Measurements on Sb2S3 (at 700 nm, stibnite, maximum) yield a reflectance of 40 %.
By experiment, one obtains for Pd2Sb (Cmc21, at 589 nm, naldrettite, R2, in air) a reflectance of 57.5 %.